{"formula": "BaBi2Ta2O9 (ceramic, orthorhombic)", "source": "measured", "ferroelectric Curie temperature [K]": 383}
{"formula": "Ba1.93Na1.14Nb5O15 (tungsten bronze)", "source": "measured", "ferroelectric Curie temperature [K]": 858}
{"formula": "BaTiO3 (perovskite, cubic m3m to tetragonal 4mm transition)", "source": "measured", "ferroelectric Curie temperature [K]": 403}
{"formula": "K3Li2Nb5O15 (K2O:Li2O:Nb2O5 = 32:23:45 mol%)", "source": "measured", "ferroelectric Curie temperature [K]": 765}
{"formula": "RbH2AsO4 (KDP type)", "source": "measured", "ferroelectric Curie temperature [K]": 111}
{"formula": "K2SeO4 (incommensurate to commensurate lock-in transition, improper ferroelectric)", "source": "measured", "ferroelectric Curie temperature [K]": 93}
{"formula": "BaSrNaNb5O15 (tungsten bronze)", "source": "measured", "ferroelectric Curie temperature [K]": 547}
{"formula": "SbSI (approximate value at 1 bar)", "source": "measured", "ferroelectric Curie temperature [K]": 290}